Experimental results

Si by measurement -> cohesive energy 106.7 kcal/mol
Cu (fcc, sublimation heat at 0 K, 0 K) by measurement -> cohesive energy 82 kcal/mol